Values from experiment

Q: What saturation magnetisation has been measured for Co82Zr6Mo12 (film, 500 Å thick)?
A: 0.6 T.

Task: give the experimental result for Fe (bcc).
Answer: saturation magnetisation 2.194 T

Task: give the experimental result for CrI3 (R-3, BiI3 type).
Answer: saturation magnetisation 0.269 T

Task: give the experimental result for Y2.35Eu0.65Ga1.2Fe3.8O12 (film, nominal composition, epitaxial garnet film).
Answer: saturation magnetisation 0.016 T

Q: What saturation magnetisation has been measured for Pr2Fe14B (spontaneous magnetic polarisation Js, 298 K)?
A: 1.55 T.

Q: What saturation magnetisation has been measured for Fe83.5Ga8.0Al8.5 (slow cooled from 1000 C)?
A: 1.65 T.

Task: give the experimental result for CoFe2O4 (Fd-3m, spinel, 273 K).
Answer: saturation magnetisation 0.597 T

Task: give the experimental result for Y3Fe5O12 (garnet, 0 K).
Answer: saturation magnetisation 0.246 T